Values from experiment

Measurements on CuGaSe2 (I-42d, chalcopyrite) yield a band gap of 1.7 eV.